Measured properties

composition & method & core-level binding energy [eV] \\
\hline
ZnTe (2p3/2, for Zn) & experiment & 1022 \\
Au (4p3/2, for Au) & experiment & 546.4 \\
MnO2 (film, 2p3/2, fitted component of mixed oxide on Mn-implanted Ti, for Mn) & experiment & 642.5 \\
ZrO2 (1s, referenced to C 1s at 285.0 eV, for O) & experiment & 530.4 \\
Cu (2s, for Cu) & experiment & 1096.7 \\
MgO (film, 1s, stoichiometric thin layer, C 1s at 284.6 eV, for Mg) & experiment & 1303.8 \\
W (4d3/2, for W) & experiment & 256 \\
Sb2O3 (3p1/2, for Sb) & experiment & 814 \\
NaCl (1s, for Na) & experiment & 1077.4 \\
NiAl2O4 (2p3/2, for Ni) & experiment & 857.2 \\
SiO2 (amorphous, film, Si 2p, C 1s reference 285.0 eV, PECVD film with slight N content, for Si) & experiment & 103.6 \\
I (3p3/2, for I) & experiment & 875 \\